Reported measurements

Q: What formation enthalpy has been measured for CaAl2O4(H2O)10 (298 K)?
A: -1271.4 kcal/mol.